Researchers measured Gd (298.15 K) and found that its standard entropy is 68.089 J/(mol K).
Researchers measured CdCO3 (trigonal) and found that its standard entropy is 97 J/(mol K).
Researchers measured Co(OH)2 (pink solid, 298 K) and found that its standard entropy is 79 J/(mol K).
When Ni (α, 298 K) is measured, the standard entropy is 29.87 J/(mol K).
Researchers measured As2S3 (orpiment, 298 K) and found that its standard entropy is 164.7 J/(mol K).
When ZrC (cubic) is measured, the standard entropy is 33 J/(mol K).
When La2Se3 (298 K) is measured, the standard entropy is 202.3 J/(mol K).
Researchers measured Be2C (298 K) and found that its standard entropy is 16.33 J/(mol K).